Values from experiment

Q: What superconducting temperature has been measured for Ir?
A: 0.13 K.

Task: give the experimental result for W (film, maximum reported for thin films).
Answer: superconducting temperature 4.55 K

Q: What superconducting temperature has been measured for Na2Rb0.5Cs0.5C60 (powder, fcc, 3% shielding fraction)?
A: 8 K.

Q: What superconducting temperature has been measured for Sn (film, deposited on cold substrate)?
A: 4.7 K.

Task: give the experimental result for Nb3Ge (Pm-3n, A15, approximate value).
Answer: superconducting temperature 23 K

Q: What superconducting temperature has been measured for Be (film)?
A: 8.6 K.

Q: What superconducting temperature has been measured for Ge2Y (C_c, tetragonal)?
A: 3.8 K.

Task: give the experimental result for Nb3Ge (cubic).
Answer: superconducting temperature 23.9 K

Q: What superconducting temperature has been measured for La1.5Pb0.5CuO4.25 (K2NiF4 type, onset, annealed under 40 bar oxygen, nominal composition)?
A: 15 K.

Q: What superconducting temperature has been measured for Mo0.95Hf0.05C0.75 (Fm-3m, NaCl type)?
A: 14.2 K.

Q: What superconducting temperature has been measured for TaC?
A: 10.4 K.

Task: give the experimental result for In0.913Pb0.087.
Answer: superconducting temperature 4.2 K